{"formula": "In2Bi (hexagonal)", "source": "measured", "melting point [°C]": 89}
{"formula": "Mo", "source": "measured", "melting point [°C]": 2620}
{"formula": "Na3Cu(CN)4 (incongruent)", "source": "measured", "melting point [°C]": 400}
{"formula": "Tl4PbTe3 (congruent)", "source": "measured", "melting point [°C]": 575}
{"formula": "KBr", "source": "measured", "melting point [°C]": 750}
{"formula": "SiC (incongruent, peritectic point)", "source": "measured", "melting point [°C]": 2830}
{"formula": "Na2K3Zr5F25 (congruent)", "source": "measured", "melting point [°C]": 432}
{"formula": "In2S", "source": "measured", "melting point [°C]": 653}
{"formula": "WC (approximate)", "source": "measured", "melting point [°C]": 2850}
{"formula": "RbCdBr3", "source": "measured", "melting point [°C]": 336}
{"formula": "Be (approximate value)", "source": "measured", "melting point [°C]": 1300}
{"formula": "Li2CO3 (monoclinic)", "source": "measured", "melting point [°C]": 723}